Reported measurements

Experiment gives LiCl (Fm-3m, NaCl structure, 298 K) a formation enthalpy of -96 kcal/mol.

Experiment gives CoAl4 (298 K) a formation enthalpy of -38 kcal/mol.

Experiments find that Mn(OH)3 (298 K) has a formation enthalpy of -212 kcal/mol.

Experiments find that CaH2 (298 K) has a formation enthalpy of -45 kcal/mol.

Experiment gives OsO4 (white, c I, 298 K) a formation enthalpy of -92 kcal/mol.

Experiments find that NiSi2 (Fm-3m, CaF2 type) has a formation enthalpy of -21 kcal/mol.

Experiments find that PbO (291 K) has a formation enthalpy of -52 kcal/mol.

Experiments find that HgO has a formation enthalpy of -21 kcal/mol.